Laboratory data

When SrZrO3 (cubic, theoretical (X-ray) density) is measured, the density is 5.5 g/cm³.
Researchers measured KBr (873 K) and found that its density is 2.5 g/cm³.
Researchers measured CoAs2 (safflorite, orthorhombic, mineral, specific gravity) and found that its density is 7.2 g/cm³.
When MgFe(SO4)2(OH)(H2O)7 (botryogen) is measured, the density is 2.1 g/cm³.
When SiO2 (P63/mmc, high tridymite, given as specific gravity) is measured, the density is 2.2 g/cm³.
When Na3AlSiTe4 (monoclinic, experimental density) is measured, the density is 3.9 g/cm³.
Researchers measured LaAl2 and found that its density is 4.7 g/cm³.
Researchers measured (UO2)(MoO4)(H2O)4 (P21/c, umohoite, measured specific gravity) and found that its density is 4.5 g/cm³.
When Al2Si4N6O2 (β, calculated from lattice parameters) is measured, the density is 3.1 g/cm³.
Researchers measured PuO2 (theoretical density) and found that its density is 12 g/cm³.
Researchers measured CsCdTbTe3 (orthorhombic, X-ray density) and found that its density is 5.9 g/cm³.
Researchers measured NdP and found that its density is 5.9 g/cm³.